## Ca2InN (orthorhombic, 160 K)
Measured results
unit cell: a = 3.53 Å, b = 20.2 Å, c = 4.97 Å

## NaMg3Al6B3Si6O27(OH)4 (R3m, dravite (tourmaline), 298 K)
Measured results
unit cell: a = 15.94 Å, c = 7.22 Å

## UAl2 (Fd-3m, MgCu2 type (C15))
Measured results
unit cell: a = 7.76 Å

## InP (F-43m, zinc blende, 300 K)
Measured results
unit cell: a = 5.87 Å

## V2C (α, orthorhombic)
Measured results
unit cell: a = 4.58 Å

## NiSO4(H2O)7 (morenosite)
Measured results
unit cell: a = 11.8 Å, b = 12 Å, c = 6.81 Å

## Ag2S (Im-3m, cubic (argentite), high-temperature phase, above 179 C)
Measured results
unit cell: a = 4.88 Å

## Al4(PO4)3(OH)3 (trolleite, monoclinic)
Measured results
unit cell: a = 18.89 Å

## Cs2Mn3S4 (Cs2Mn3S4 type)
Measured results
unit cell: a = 5.92 Å, b = 11.47 Å, c = 14.16 Å

## GeSe0.825Te0.175 (cubic, 913 K)
Measured results
unit cell: a = 5.79 Å

## Cs6Re6S15 (R-3c)
Measured results
unit cell: a = 14.01 Å, c = 27.78 Å

## Gd3Ni13B2 (P6/mmm, 298 K)
Measured results
unit cell: a = 4.98 Å, c = 10.88 Å

## Na3AlBeSi2O8 (orthorhombic)
Measured results
unit cell: a = 7.18 Å, b = 6.82 Å, c = 7.48 Å

## Li3TaO4 (β (low-temperature))
Measured results
unit cell: b = 8.52 Å

## Cu2SnS3 (monoclinic)
Measured results
unit cell: a = 6.65 Å, b = 11.54 Å, c = 6.67 Å

## Nb3Au0.7Rh0.3 (Pm-3n, polycrystal, W3O type (cP8))
Measured results
unit cell: a = 5.18 Å

## NaClO3 (P213, NaClO3 type)
Measured results
unit cell: a = 6.55 Å

## MnSO4(H2O)7 (mallardite)
Measured results
unit cell: a = 14.15 Å, b = 6.5 Å, c = 11.06 Å

## YbRh1.1Sn3.0 (cubic, approximate composition)
Measured results
unit cell: a = 13.73 Å

## Er (293 K)
Measured results
unit cell: c = 5.58 Å

## H2 (hcp, structure of molecular centres, 4.2 K)
Measured results
unit cell: a = 3.75 Å

## Ti3Cu
Measured results
unit cell: a = 4.13 Å, c = 3.59 Å

## Zn3In2S6 (P-3m1, 300 K)
Measured results
unit cell: a = 3.85 Å, c = 18.5 Å

## TlPbAs2SbS6 (jentschite, monoclinic)
Measured results
unit cell: c = 5.89 Å